Values from experiment

Q: What Vickers hardness has been measured for Pd0.36Co0.64 (annealed, approximate)?
A: 200 kgf/mm².

Q: What Vickers hardness has been measured for CrN?
A: 1090 kgf/mm².

Task: give the experimental result for TiB2 (highest reported value, mostly sintered specimens).
Answer: Vickers hardness 3350 kgf/mm²

Task: give the experimental result for (Co0.855Nb0.145)90B10 (amorphous).
Answer: Vickers hardness 900 kgf/mm²

Task: give the experimental result for Ir (fcc, annealed, typical value, 298 K).
Answer: Vickers hardness 200 kgf/mm²

Q: What Vickers hardness has been measured for TaC?
A: 1550 kgf/mm².

Q: What Vickers hardness has been measured for Hf (polycrystal, 298 K)?
A: 110 kgf/mm².

Task: give the experimental result for Sm (298 K).
Answer: Vickers hardness 64 kgf/mm²

Task: give the experimental result for Ta (polycrystal, HV 10, as sintered from hydride powder 2000 °C 10 h, not worked).
Answer: Vickers hardness 90 kgf/mm²

Task: give the experimental result for Co75B15Si10 (amorphous, metallic glass).
Answer: Vickers hardness 810 kgf/mm²

Q: What Vickers hardness has been measured for ZrN (film, 100 gf load, indent measured optically, 11 um reactively sputtered coating)?
A: 3340 kgf/mm².

Task: give the experimental result for PuRu (Pm-3m, CsCl type).
Answer: Vickers hardness 210 kgf/mm²